Experiments find that GaN (one of four reported levels, for Zn) has a defect level above the valence band of 0.57 eV.

Experiment gives Si (for Cu) a defect level above the valence band of 0.4 eV.

Experiments find that GaAs (double donor, for As antisite) has a defect level above the valence band of 0.7 eV.

Experiment gives Si (single donor, inferred from diffusion under extrinsic background doping, for Si self-interstitial) a defect level above the valence band of 0.39 eV.

Experiment gives Si (for Co) a defect level above the valence band of 0.45 eV.

Experiment gives Cd0.8Zn0.2Te (deep acceptor, doubly negative vacancy, possibly with an impurity, for Cd vacancy) a defect level above the valence band of 0.78 eV.

Experiments find that Si (donor, interstitial site, for interstitial Fe) has a defect level above the valence band of 0.39 eV.

Experiments find that Si (acceptor, 2.40e16 cm-3 B, for B) has a defect level above the valence band of 0.043 eV.